Laboratory data

## Zr (α, 298.15 K)
Experimental results
heat capacity: 25.6 J/(mol K)

## Th (mean value, about room temperature to 100 C)
Experimental results
heat capacity: 27.2 J/(mol K)